Laboratory data

formula & method & heat capacity [J/(mol K)] \\
\hline
Sb (gray, 298 K) & experiment & 25.2 \\
NpSb (298.15 K) & experiment & 48.9 \\
Li (298 K) & experiment & 24.17 \\
Na2S2O3 (298 K) & experiment & 146 \\
FeAs2 (323 K) & experiment & 74.1 \\
Al2O3 (ceramic, ceramic of density 3.61-3.67 g/cm3, 298 K) & experiment & 77 \\
KNO3 (298 K) & experiment & 96.4 \\
W (Im-3m, bcc, 298 K) & experiment & 24.5 \\
Ag (mean over 32-212 F, 273 to 373 K) & experiment & 25.3 \\
As (mean over the range, 273 to 373 K) & experiment & 25.7 \\
Fe (298 K) & experiment & 24.9 \\
CsF (298 K) & experiment & 51.09 \\